Researchers measured KCoF3 (Pm-3m, cubic perovskite, from Hill-average sound velocities, elastic, 298 K) and found that its Debye temperature is 439 K. When Al2O3 (polycrystal, corundum, elastic, 298 K) is measured, the Debye temperature is 1030 K. Researchers measured Yb (low-temperature value) and found that its Debye temperature is 118 K. When Au (limit T to 0 K, calorimetric) is measured, the Debye temperature is 162 K. Researchers measured Na (fitted where Cv is about half the Dulong-Petit value, calorimetric) and found that its Debye temperature is 150 K. Researchers measured Be (from low-temperature heat capacity, calorimetric) and found that its Debye temperature is 1440 K. Researchers measured CuInTe2 (I-42d, chalcopyrite) and found that its Debye temperature is 195 K. Researchers measured TaC0.78 (calorimetric) and found that its Debye temperature is 418 K. Researchers measured As2O5 (Debye fit near T = 0.3 theta, calorimetric) and found that its Debye temperature is 240 K. When NiZr2 (I4/mcm, CuAl2 type) is measured, the Debye temperature is 216 K. Researchers measured Cr (from specific heat at T near half the Debye temperature, calorimetric) and found that its Debye temperature is 430 K. Researchers measured Zn (Debye fit where heat capacity is half the Dulong-Petit value, calorimetric) and found that its Debye temperature is 234 K. Researchers measured MoC0.64 (η, hexagonal, computed per mole of metal atoms only, calorimetric) and found that its Debye temperature is 536 K. When MoS2 (from specific heat at T near half the Debye temperature, calorimetric) is measured, the Debye temperature is 290 K. Researchers measured ZrN (Fm-3m, B1, computed per mole of metal atoms only, calorimetric) and found that its Debye temperature is 515 K. When B (from specific heat at T near half the Debye temperature, calorimetric) is measured, the Debye temperature is 1220 K. Researchers measured Rb (bcc, calorimetric, 298 K) and found that its Debye temperature is 59 K.